[measured] C (Fd-3m, diamond, approximate): Knoop hardness = 8000 kgf/mm²
[measured] WB2 (30 g load): Knoop hardness = 2660 kgf/mm²